Measured properties

Researchers measured Ni (interdiffusion coefficient, Ni-Ti solid solution, for Ti, 1523 K) and found that its diffusion coefficient is 1.8e-09 cm²/s.
When C (graphite, for C, in the basal plane, 2473 K) is measured, the diffusion coefficient is 2.9e-13 cm²/s.
Researchers measured Ti (α, chemical diffusion, solid solution range, for V, 873 K) and found that its diffusion coefficient is 3.91e-15 cm²/s.
When Fe (initial concentration 0-1.2 at% W, for W, 1603 K) is measured, the diffusion coefficient is 2.4e-09 cm²/s.